{"formula": "Cs2CuCl4 (orthorhombic, 20 K)", "source": "measured", "unit cell": "a = 9.68 Å, b = 7.5 Å, c = 12.26 Å"}